Measured properties

composition, source, thermal conductivity [W/(m K)]
Ag0.943Au0.057 (300 K), experimental, 200
Bi2Te3 (n-type), experimental, 1.7
Cr, experimental, 88
K (298 K), experimental, 97
"C (Fd-3m, film, diamond, nanocrystalline CVD diamond)", experimental, 1000
"Bi2Te3 (n-type, 423 K)", experimental, 1.2
Nb3B4 (300 K), experimental, 20
Cu (fcc), experimental, 364
Bi (194 K), experimental, 10
"NaCl (grown from a melt, 83 K)", experimental, 34
NaCl (236 K), experimental, 7.5
Bi (373 K), experimental, 7.2
"Ca5(PO4)3OH (ceramic, hydroxyapatite, typical value)", experimental, 1.3
"(SnS)1.2(Cu0.02Ti0.98S2)2 (lattice part, in-plane, in the basal plane, 720 K)", experimental, 0.6
"Al6Si2O13 (ceramic, mullite)", experimental, 4.9
"C (Fd-3m, diamond, 273 K)", experimental, 2760
"Al2O3 (R-3c, ceramic, α (corundum), 99.5% alumina, 3.87 g/cm3, 1073 K)", experimental, 6.3
"CaTiSiO5 (sphene, 298 K)", experimental, 2.3
"Al2O3 (ceramic, 99% Al2O3 substrate, 298 K)", experimental, 31
"SiC (ceramic, sintered with Al2O3 additive, commercial beta-SiC powder, 1273 K)", experimental, 41
"AlN (oxygen impurity 1e20-5e20 cm-3, 150 K)", experimental, 330
Cr2N (293 K), experimental, 22
Rh (298 K), experimental, 150
"MgSiN2 (ceramic, 300 K)", experimental, 23